It takes about 3.8 eV to lift an electron across the bandgap of Na2SrGeS4. $E_g$(SrY2S4) = 3.1 eV.